Measured properties

As measured, Ho (P63/mmc, A3 (hcp), to Sm type) is found to have a transition pressure of 85 kbar.
As measured, C (graphite, to diamond, equilibrium line, 1563 K) is found to have a transition pressure of 50 kbar.
As measured, GaAs (reverse transition on decreasing pressure) is found to have a transition pressure of 107 kbar.
As measured, NiSO4 (IV, to NiSO4 V, read from phase diagram, 593 K) is found to have a transition pressure of 67 kbar.
As measured, Ce (Fm-3m, to isostructural Fm3m phase) is found to have a transition pressure of 8 kbar.
Ge0.74Sn0.26Te (R3m, rhombohedral, to cubic NaCl structure, 298 K) was studied experimentally, and its transition pressure equals 12 kbar.
As measured, PbSe (298 K) is found to have a transition pressure of 44.1 kbar.
As measured, CuCl (F-43m, zincblende, to intermediate, probably tetragonal phase; approximate) is found to have a transition pressure of 50 kbar.
As measured, KCl is found to have a transition pressure of 20 kbar.
Cs (II, to Cs III and IV) was studied experimentally, and its transition pressure equals 42 kbar.
As measured, CdSe (P63mc, wurtzite, to NaCl structure) is found to have a transition pressure of 23 kbar.
Al2SiO5 (sillimanite, to triclinic Al2(O/SiO4) with all Al six-coordinated, 1473 K) was studied experimentally, and its transition pressure equals 17 kbar.